Experimental results

SiC (β, cubic) by measurement -> formation enthalpy -73.3 kJ/mol
KBr (298 K) by measurement -> formation enthalpy -394 kJ/mol
ZnF2 (298 K) by measurement -> formation enthalpy -736.4 kJ/mol
Cu11Sb2 (η) by measurement -> formation enthalpy -3.37 kJ/mol
Ca2SiO4 (β, 298 K) by measurement -> formation enthalpy -2252 kJ/mol
Ni5P2 by measurement -> formation enthalpy -439 kJ/mol
NiSO4(H2O)6 (tetrahedral) by measurement -> formation enthalpy -2682.8 kJ/mol
NiCr2O4 (cubic, 298 K) by measurement -> formation enthalpy -1375.7 kJ/mol
AgTl3Te2 (298 K) by measurement -> formation enthalpy -147.3 kJ/mol
Ca4Al2(SO4)(OH)12(H2O)4.5 (AFm, 298 K) by measurement -> formation enthalpy -8311.9 kJ/mol
BaAmO3 (298.15 K) by measurement -> formation enthalpy -1544.6 kJ/mol
SiO2 (coesite, 298 K) by measurement -> formation enthalpy -905 kJ/mol
NH4IO2F2 (298 K) by measurement -> formation enthalpy -747.7 kJ/mol
HfN (cubic, 298 K) by measurement -> formation enthalpy -373.6 kJ/mol
TiC (298 K) by measurement -> formation enthalpy -183.8 kJ/mol
CsH (298 K) by measurement -> formation enthalpy -54.18 kJ/mol
Mn2O3 (298 K) by measurement -> formation enthalpy -957.6 kJ/mol
Al2O3(H2O) (Pnma, diaspore, 298 K) by measurement -> formation enthalpy -1998.9 kJ/mol
UO3 (α, 298.15 K) by measurement -> formation enthalpy -1217.5 kJ/mol
CsF (298 K) by measurement -> formation enthalpy -555.1 kJ/mol
Cu4As2S5 (298 K) by measurement -> formation enthalpy -249.8 kJ/mol
Mg2Al4Si5O18 (cordierite, 298 K) by measurement -> formation enthalpy -9113.2 kJ/mol
CrCl3(H2O)6 (C2/c, [Cr(H2O)4Cl2]Cl·2H2O isomer, 298 K) by measurement -> formation enthalpy -2430 kJ/mol
ThOF2 (298 K) by measurement -> formation enthalpy -1669 kJ/mol